composition	melting point (measured) [°C]
Cd (freezing point)	321
LiH (cubic)	680
Fe2Pu (Fd-3m, MgCu2 type, congruent)	1240
SrH2 (orthorhombic)	1050
K3TaClF7	758
Mg (P63/mmc, hcp)	648.8
TaB2	3100
Cu2SnS3	855